Measured properties

formula	saturation moment per atom (measured) [μB]
NiCr2O4 (spinel, 4 K)	0.0471
Ca2FeReO6 (P21/c, double perovskite)	0.24
ZnO (film, defect-induced, 480 nm sputtered oxygen-tuned film; thicker films diamagnetic, 298 K)	0.0045
Dy0.2Er0.8Al2 (4.2 K)	2.54
EuSe (Fm-3m, rock salt, 0 K)	3.5
Ni (from saturation magnetization)	0.6
CrBr3 (ground state)	0.75
Fe0.4Ni0.6	1.45
Na2NiCoF7 (spontaneous moment, extrapolated to 0 K)	0.082
Co2MnSi (film, L21, approximate (almost 5), epitaxial film annealed at 500 °C)	1.2
Ni1.96Co0.04Mn1.4In0.6 (at 5 T, martensitic state, 5 K)	0.35
Ni (derived from measured saturation magnetisation, 0 K)	0.606
Ce2Fe14BH4.4 (300 K)	1.36
Fe3O4 (extrapolated to 0 K, 0 K)	0.586
Ba2Mg2Fe12O22 (R-3m, Y-type hexaferrite, 0 K)	0.182
DyFe10Mo2 (I4/mmm, ThMn12 type, 4.2 K)	0.338